Reported measurements

## ZnSe (film, acceptor, approximate, LPE and OMCVD grown, for N)
Experimental results
defect level above the valence band: 110 meV

## InSb (acceptor, neutral centre Ag0, weakly bound hole, for Ag, 4.5 K)
Experimental results
defect level above the valence band: 29.8 meV

## Si (acceptor, B-doped Si, Poole-Frenkel corrected, assuming capture cross section varies as T^-2, for Cd-related centre Cd(B1))
Experimental results
defect level above the valence band: 210 meV

## CdTe (acceptor, As on Te site, for As)
Experimental results
defect level above the valence band: 92 meV

## ZnSe (acceptor, Se site, approximate value, for N)
Experimental results
defect level above the valence band: 110 meV

## Si (double acceptor, 0/- level, substitutional, Poole-Frenkel corrected, assuming temperature-independent capture cross section, for Cd)
Experimental results
defect level above the valence band: 455 meV

## ZnSe (acceptor, 1s ground state, derived using central-cell corrections, for Na)
Experimental results
defect level above the valence band: 102 meV

## SiC (F-43m, film, 3C, acceptor, free-to-bound transition, for Al)
Experimental results
defect level above the valence band: 257 meV

## GaP (acceptor, P site, for C)
Experimental results
defect level above the valence band: 54.3 meV

## SiC (R3m, 15R, acceptor, h-site, for B, 77 K)
Experimental results
defect level above the valence band: 666 meV

## GaN (wurtzite, acceptor, activation energy, for Mg)
Experimental results
defect level above the valence band: 170 meV

## GaN (film, shallow acceptor, from fit of pair recombination decay, for Mg)
Experimental results
defect level above the valence band: 245 meV

## Ge (acceptor, neutral, substitutional, for Ga)
Experimental results
defect level above the valence band: 10.97 meV

## C (Fd-3m, diamond, acceptor, for B, 223 to 323 K)
Experimental results
defect level above the valence band: 373 meV

## Si (for Ti)
Experimental results
defect level above the valence band: 260 meV

## GaN (acceptor, thermal ionization, approximate, low densities, for Mg)
Experimental results
defect level above the valence band: 200 meV

## GaN (acceptor activation energy, for Be)
Experimental results
defect level above the valence band: 150 meV

## GaN (acceptor, approximate value, for Mg)
Experimental results
defect level above the valence band: 150 meV

## GaAs (acceptor, on As site, for Ge)
Experimental results
defect level above the valence band: 40 meV

## Si (substitutional acceptor, 0/-, for Ga)
Experimental results
defect level above the valence band: 71 meV

## CdTe (acceptor, A center, I on Te site, for Cd vacancy-I complex)
Experimental results
defect level above the valence band: 128 meV

## GaP (acceptor, Co3+ (d6), for Co)
Experimental results
defect level above the valence band: 410 meV

## SiC (P63mc, 6H, acceptor, for B)
Experimental results
defect level above the valence band: 300 meV

## CuInSe2 (film, acceptor, Fe2+ on In site, tentative assignment, for Fe)
Experimental results
defect level above the valence band: 420 meV

## C (diamond, acceptor, substitutional site, for B)
Experimental results
defect level above the valence band: 370 meV

## GaN (acceptor, thermal ionization energy, p-type, for Mg)
Experimental results
defect level above the valence band: 160 meV

## SiC (P63mc, 6H, acceptor, cubic-like site, for B)
Experimental results
defect level above the valence band: 723 meV

## ZnO (shallow acceptor state, Li on Zn site, growth or diffusion below 700 C, approximate, for Li)
Experimental results
defect level above the valence band: 300 meV

## GaN (P63mc, film, wurtzite, acceptor, Mg about 1e19 cm-3, from temperature dependence of neutral acceptor fraction, compensation neglected, for Mg, 300 to 800 K)
Experimental results
defect level above the valence band: 172 meV

## Ge (acceptor, approximate value, for Ga)
Experimental results
defect level above the valence band: 11 meV

## CdTe (shallow acceptor, Te site, for As)
Experimental results
defect level above the valence band: 92 meV

## GaN (wurtzite, acceptor, optical ionization energy, for Mg, 2 K)
Experimental results
defect level above the valence band: 209 meV